Reported measurements

BAs (F-43m, zincblende, 298 K) | lab-measured | thermal conductivity 1300 W/(m K)
K2Cr2O7 (heat flow parallel to main crystal axis, 83 K) | lab-measured | thermal conductivity 1.7 W/(m K)
NiTi (parent (austenite) phase, 293 K) | lab-measured | thermal conductivity 18 W/(m K)
H2O (ice, 273 K) | lab-measured | thermal conductivity 2.3 W/(m K)
Ho (hexagonal, 298 K) | lab-measured | thermal conductivity 16 W/(m K)
Au (fcc) | lab-measured | thermal conductivity 296 W/(m K)
NaCl (195 K) | lab-measured | thermal conductivity 14 W/(m K)
TiN (400 K) | lab-measured | thermal conductivity 24 W/(m K)
SiO2 (amorphous, before irradiation, 293 K) | lab-measured | thermal conductivity 1.5 W/(m K)
I (orthorhombic) | lab-measured | thermal conductivity 0.44 W/(m K)
Pb (very pure, 573 K) | lab-measured | thermal conductivity 33 W/(m K)
Bi2Te2.7Se0.3 (polycrystal, spark plasma sintered, 100 nm grains, 298 K) | lab-measured | thermal conductivity 0.6 W/(m K)
Pt (1200 K) | lab-measured | thermal conductivity 78 W/(m K)
Be3Al2Si6O18 (P6/mcc, beryl, natural aquamarine, along a, 366 K) | lab-measured | thermal conductivity 4.4 W/(m K)
SiO2 (amorphous, film, LPCVD, 2000 nm thick, 2070 kg/m3, 300 K) | lab-measured | thermal conductivity 0.93 W/(m K)
MgF2 | lab-measured | thermal conductivity 16 W/(m K)